Values from experiment

According to lab measurements, In5Sn8Sb13Se35 (monoclinic) has a monoclinic angle β of 105.54 °.
In the laboratory, Ca2Al2O5(H2O)7.5 (AFm, monoclinic) shows a monoclinic angle β of 97 °.
According to lab measurements, Tm2Si2O7 (powder, type C (monoclinic)) has a monoclinic angle β of 101.75 °.
In the laboratory, KInS2 (KInS2-I, TlGaSe2 type) shows a monoclinic angle β of 100.55 °.
In the laboratory, Na6Si2Se7 (monoclinic) shows a monoclinic angle β of 105 °.
In the laboratory, CuP2 shows a monoclinic angle β of 112.68 °.
In the laboratory, MgSO4(H2O)4 (leonhardtite) shows a monoclinic angle β of 90.85 °.
According to lab measurements, As2O3 (claudetite) has a monoclinic angle β of 93.9 °.
According to lab measurements, BaAl(PO4)(OH)F (curetonite) has a monoclinic angle β of 102.2 °.
In the laboratory, (NH4)2Cd2(SeO4)3(H2O)3 shows a monoclinic angle β of 94.02 °.
In the laboratory, Pb5S2I6 (monoclinic) shows a monoclinic angle β of 98.7 °.
According to lab measurements, Li3V2(BP3O12(OH))(HPO4) (monoclinic) has a monoclinic angle β of 119.39 °.